formula	bond length (measured) [Å]
Sb2Se3 (stibnite type, shortest of several inequivalent bonds, for Sb-Se)	2.576
Ga (Cmce, orthorhombic, Cmca, for Ga-Ga, 298 K)	2.484